Experiments find that Nd (500 K) has a linear thermal expansion coefficient of 7.5 10⁻⁶/K.
Experiments find that ZrSiO4 (zircon, nominal value of certified reference material, 293 K) has a linear thermal expansion coefficient of 3 10⁻⁶/K.
Experiments find that Cr (only 700 C given, may be mean up to it, 973 K) has a linear thermal expansion coefficient of 9.4 10⁻⁶/K.
Experiment gives Al2O3 (ceramic, 99.5% purity alumina) a linear thermal expansion coefficient of 6.8 10⁻⁶/K.
Experiments find that ZrV2O7 (Pa-3, ceramic, cubic, 420 to 700 K) has a linear thermal expansion coefficient of -4.81 10⁻⁶/K.
Experiments find that Ni (slope at 0 C from quadratic length fit, 273 K) has a linear thermal expansion coefficient of 12.36 10⁻⁶/K.
Experiment gives Al2O3 (along c, 273 to 800 K) a linear thermal expansion coefficient of 7.96 10⁻⁶/K.
Experiment gives PbTe (300 K) a linear thermal expansion coefficient of 18.12 10⁻⁶/K.